composition	unit cell (measured)
InLa (Pm-3m, CsCl type, 298 K)	a = 3.985 Å
AlCr2 (I4/mmm, tetragonal)	a = 2.998 Å, c = 8.63 Å
LaNi5 (P6/mmm, Zn5Ca type)	c = 4.01 Å
BiFe0.98Mn0.02O3 (film, Pnma, sol-gel film on Pt, minority phase with R3c)	a = 5.615 Å, b = 15.714 Å, c = 11.105 Å
Ca4Al8Si16O48(H2O)14 (laumontite (leonhardite variety), partially dehydrated, 298 K)	a = 14.75 Å, b = 13.07 Å, c = 7.6 Å
TiCo	a = 2.994 Å
CeCo12B6 (R-3m, SrNi12B6 type, 298 K)	c = 7.433 Å
Ca2GdSbO6 (powder, monoclinic double perovskite, Eu-doped series)	a = 5.489 Å, b = 5.763 Å, c = 8.083 Å